composition, source, Vickers hardness [GPa]
Y3Al5O12 (ceramic), measured, 13
"SiO2 (amorphous, fused silica)", measured, 7.5
Ag0.855Cd0.145 (annealed), measured, 0.4
"Nd0.01Ce0.08Zr0.91O1.995 (ceramic, tetragonal, 96.6% dense, 1.1 um grains)", measured, 8.9
"WC ((0001) face, Meyer hardness, 1.08 HV, load about 2 N)", measured, 18
"Al (fcc, Meyer hardness, 1.08 HV, load about 2 N)", measured, 0.17
Si (298 K), measured, 10
"Al6Si2O13 (ceramic, mullite, grain-growth annealed (M-80), load 4.90 N)", measured, 11